Experimental results

Experiments find that Pb9Sb22S42 (P63, zinkenite) has a density of 5.34 g/cm³.
Experiments find that Tl2PtCl6 (290 K) has a density of 5.76 g/cm³.
Experiments find that EuF3 (298 K) has a density of 6.7 g/cm³.
Experiment gives FeAsO4(H2O)3.5 (kankite, measured specific gravity) a density of 2.7 g/cm³.
Experiments find that KY3F10 (Fm-3m, cubic, 300 K) has a density of 4.28 g/cm³.
Experiment gives FeAs2 (loellingite, 299 K) a density of 7.476 g/cm³.
Experiments find that KAlSi3O8 (C2/m, orthoclase, specific gravity relative to water) has a density of 2.6 g/cm³.
Experiments find that IBr has a density of 4.414 g/cm³.
Experiments find that MnV2O4 (Fd-3m, cubic spinel) has a density of 4.74 g/cm³.
Experiments find that Pb (initial density of shock-wave sample) has a density of 11.34 g/cm³.
Experiments find that Ca2B14O23(H2O)8 (ginorite, specific gravity of mineral) has a density of 2.09 g/cm³.
Experiment gives Fe3O4 (magnetite, specific gravity of natural mineral) a density of 5.2 g/cm³.